Experiments find that Tl2SnTe5 (total, approximate) has a thermal conductivity of 0.5 W/(m K).
Experiments find that Er3Al5O12 (garnet, 300 K) has a thermal conductivity of 7.6 W/(m K).
Experiment gives BeO (ceramic, 99.5% pure) a thermal conductivity of 250 W/(m K).
Experiment gives TiO2 (polycrystal, sample density 4157 kg/m3, 1200 K) a thermal conductivity of 3.28 W/(m K).
Experiment gives CsI (361 K) a thermal conductivity of 0.938 W/(m K).
Experiments find that CaMgSi2O6 (C2/c, diopside) has a thermal conductivity of 5.02 W/(m K).
Experiments find that Ir (solid at melting point, 2719 K) has a thermal conductivity of 95 W/(m K).
Experiment gives Cr (300 K) a thermal conductivity of 90.4 W/(m K).
Experiment gives Bi2Te3 (R-3m, tetradymite, 300 K) a thermal conductivity of 3 W/(m K).
Experiments find that Al6Si2O13 (ceramic, mullite, 0% porosity, 473 K) has a thermal conductivity of 5.44 W/(m K).
Experiments find that BeO (ceramic, nominally 99.5% pure, 373 K) has a thermal conductivity of 201 W/(m K).
Experiments find that Al2O3 (ceramic, 99.6% pure, 3.88 g/cm3, 673 K) has a thermal conductivity of 12.6 W/(m K).